Reported measurements

[measured] KBF4 (orthorhombic, phase stable below 283 C): unit cell = a = 7.032 Å, b = 8.674 Å, c = 5.496 Å
[measured] URuAl (P-62m, Fe2P type, along a): unit cell = a = 6.895 Å